Measured properties

In the laboratory, GaAs (cubic, 298 K) shows a band gap of 1.4 eV.

According to lab measurements, BaGa2GeSe6 (trigonal) has a band gap of 2.22 eV.

According to lab measurements, Nb2O5 (amorphous, film, anodic oxide on Nb) has a band gap of 3.4 eV.

According to lab measurements, As2O3 has a band gap of 4.5 eV.

According to lab measurements, Bi14Rh3I9 (low temperature, at the cleaved surface, STS) has a band gap of 0.2 eV.

In the laboratory, GaAs (direct, corrected for exciton absorption, optical absorption, 90 K) shows a band gap of 1.51 eV.

In the laboratory, Cu2SrGeS4 (trigonal) shows a band gap of 2.8 eV.

In the laboratory, GaAs (direct) shows a band gap of 1.52 eV.

According to lab measurements, ZnSnP2 (I-42d, chalcopyrite, direct, approximate value) has a band gap of 1.6 eV.

In the laboratory, Si (0 K) shows a band gap of 1.16 eV.

According to lab measurements, Cr2O3 has a band gap of 3.5 eV.

According to lab measurements, Ga2O3 (C2/m, β, indirect, undoped, (001) crystal, polarized transmittance, 298 K) has a band gap of 4.46 eV.